Bandgap
- BaSn2S5: 2.35 eV
- CsTaGeS5: 1.99 eV